Reported measurements

- SnO2 (P42/mnm, film, rutile, 3 wt% F-doped, direct Tauc plot, sol-gel nanocrystalline film, UV-visible Tauc plot): optical gap (measured) 3.99 eV
- Si0.45Ge0.55 (amorphous, film, hydrogenated and fluorinated a-Si,Ge:H,F, bulk-film value): optical gap (measured) 1.3 eV